Measured properties

EuI2 (monoclinic) by measurement -> unit cell a = 7.62 Å, b = 8.23 Å, c = 7.88 Å
Zr (β, bcc) by measurement -> unit cell a = 3.61 Å
NaUF5 (KUF5 type) by measurement -> unit cell a = 14.71 Å, c = 9.77 Å
SiO2 (zeolite theta-1) by measurement -> unit cell a = 13.836 Å, b = 17.415 Å, c = 5.042 Å
Zn5(OH)8Cl2 (R3m) by measurement -> unit cell a = 6.34 Å, c = 23.6 Å
AgCd (P63/mmc, hcp, 298 K) by measurement -> unit cell a = 2.971 Å, c = 4.828 Å
Ce(Co0.5Rh0.5)2 by measurement -> unit cell a = 7.354 Å
LiZnSbO4 (Fd-3m, spinel) by measurement -> unit cell a = 8.55 Å